Values from experiment

As measured, CeCu2Ge2 is found to have a Néel temperature of 4.7 K.

As measured, Pr0.7Ca0.3MnO3 (approximate, below charge ordering) is found to have a Néel temperature of 150 K.

ErSb (polycrystal) was studied experimentally, and its Néel temperature equals 3.5 K.

TmTe (Fm-3m, rocksalt, approximate value) was studied experimentally, and its Néel temperature equals 0.43 K.

NpP (NaCl type) was studied experimentally, and its Néel temperature equals 130 K.

NdNiO3 (film, on cooling, first-order with hysteresis) was studied experimentally, and its Néel temperature equals 210 K.

As measured, GdMnO3 (film, orthorhombic, epitaxially strained film on (110) SrTiO3) is found to have a Néel temperature of 41 K.

As measured, Bi0.8Pb0.2Fe0.8Zr0.2O3 is found to have a Néel temperature of 500 K.